Measured properties

compound & method & diffusion prefactor D0 [cm²/s] \\
\hline
Au0.64Ni0.36 (polycrystal, for Ni) & experiment & 1.1 \\
Li (for Hg, 328 to 448 K) & experiment & 1 \\
CsCl (Pm-3m, CsCl structure, for Xe, 623 to 743 K) & experiment & 0.1 \\
Al0.9787Zn0.0213 (polycrystal, for Zn, 673 to 837 K) & experiment & 0.31 \\